Reported measurements

- NaF (Fm-3m): heat capacity (experimental) 47.19 J/(mol K)
- PbO (litharge, 293 K): heat capacity (experimental) 46.8 J/(mol K)
- NiF2 (298 K): heat capacity (experimental) 64.1 J/(mol K)
- Zn3N2 (298 K): heat capacity (experimental) 109.3 J/(mol K)
- Nb (298 K): heat capacity (experimental) 24.7 J/(mol K)
- MoB: heat capacity (experimental) 39.2 J/(mol K)
- SiO2 (c II, crystalline form stable below 848 K, 298.15 K): heat capacity (experimental) 44.602 J/(mol K)
- Ho2O3 (298 K): heat capacity (experimental) 115 J/(mol K)
- As (gray, 293 K): heat capacity (experimental) 25.7 J/(mol K)
- CuO (298.15 K): heat capacity (experimental) 42.24 J/(mol K)
- TcF6 (cubic, 298 K): heat capacity (experimental) 157.84 J/(mol K)
- Tb (hcp, 293 K): heat capacity (experimental) 27 J/(mol K)